Measured properties

In the laboratory, Fe2SiO4 (298 K) shows a formation enthalpy of -343.7 kcal/mol.